Experimental results

formula, source, unit cell
"Ti (Im-3m, β (bcc, W type), phase stable above 1173 K)", experimental, a = 3.307 Å